Values from experiment

[measured] GaAs (F-43m, film, zincblende, low-temperature-grown, contains excess As precipitates): unit cell = a = 5.657 Å
[measured] Pb3Bi2S6 (xilingolite, monoclinic, natural mineral): unit cell = b = 4.085 Å
[measured] InFe2O4 (R-3m, (1,1)-type): unit cell = a = 3.33 Å
[measured] LaAlO3 (perovskite, pseudocubic perovskite cell): unit cell = a = 3.793 Å
[measured] BaFe2As2 (orthorhombic, low-temperature phase, below about 136 K): unit cell = a = 5.615 Å, b = 5.574 Å, c = 12.945 Å
[measured] TiB (B_f, CrB type): unit cell = a = 3.23 Å, b = 8.56 Å, c = 3.05 Å
[measured] Ta11Ge4Te22 (orthorhombic): unit cell = c = 3.846 Å
[measured] Ti8S9 (R-3m): unit cell = a = 3.423 Å